Researchers measured Na0.47Ca0.53Al1.53Si2.47O8 (labradorite) and found that its density is 2.68 g/cm³. Researchers measured Ti2SC (211 MAX phase) and found that its density is 4.6 g/cm³. Researchers measured Na2CaMg(PO4)2 (P21/c, brianite, measured specific gravity) and found that its density is 3.1 g/cm³. When NaGaGe3Se8 (monoclinic, calculated from X-ray cell, 153 K) is measured, the density is 4.235 g/cm³. Researchers measured CePO4 (monazite, natural mineral, mixed rare earths) and found that its density is 5.28 g/cm³. Researchers measured Al2(SO4)2(OH)2(H2O)9 (lapparentite) and found that its density is 1.892 g/cm³. Researchers measured S (293 K) and found that its density is 2.1 g/cm³. When Fe0.9015Ni0.0985 (α (bcc)) is measured, the density is 7.88 g/cm³. When Ge (α (cubic), 298 K) is measured, the density is 5.323 g/cm³. Researchers measured Nb3Al and found that its density is 7.272 g/cm³. When ZnAl2(SO4)4(H2O)22 (P21/c, dietrichite, from unit cell) is measured, the density is 1.86 g/cm³. Researchers measured InSb (F-43m, zinc-blende) and found that its density is 5.77 g/cm³. Researchers measured Ba (Im-3m, bcc) and found that its density is 3.6 g/cm³. Researchers measured Mn14CuFe(AsO4)(AsO3)5(SiO4)2(OH)6 (R3, dixenite, calculated from X-ray cell) and found that its density is 4.38 g/cm³. Researchers measured Rb2O (cubic, 298 K) and found that its density is 4 g/cm³. When BN (β (borazon)) is measured, the density is 3.49 g/cm³. Researchers measured Ca3Fe4(AsO4)4(OH)6(H2O)3 (mazapilite, specific gravity, natural mineral) and found that its density is 3.567 g/cm³. When Ag1.2Hg0.8 (paraschachnerite, calculated from X-ray cell) is measured, the density is 12.98 g/cm³. Researchers measured Pd9Si2 (Pnma, orthorhombic, calculated from X-ray cell) and found that its density is 10.65 g/cm³. Researchers measured B (P4122, β-tetragonal) and found that its density is 2.36 g/cm³. When Ti (rounded value, 298 K) is measured, the density is 4.5 g/cm³. When MgCl2(H2O)6 (293 K) is measured, the density is 1.57 g/cm³. When Pb (Fm-3m, fcc, 293 K) is measured, the density is 11.34 g/cm³. Researchers measured Na4Mg9Al4Cl12(OH)22 (koenenite) and found that its density is 1.98 g/cm³. Researchers measured ZnAl2O4 (gahnite) and found that its density is 4.55 g/cm³. When CuAl(SO4)2Cl(H2O)14 (P-1, aubertite, calculated from X-ray cell) is measured, the density is 1.83 g/cm³. When Li3CuO3 (P42/mnm, powder, Li3AuO3 type) is measured, the density is 3.17 g/cm³. Researchers measured Fe (α, bcc) and found that its density is 7.875 g/cm³. When NdN (Fm-3m) is measured, the density is 7.73 g/cm³. Researchers measured NdRh1.2Sn4.1 (phase I, primitive cubic, 298 K) and found that its density is 8.4 g/cm³. Researchers measured CrN (cubic, theoretical) and found that its density is 6.14 g/cm³. Researchers measured Pm (isotope 147Pm, 298 K) and found that its density is 7.26 g/cm³.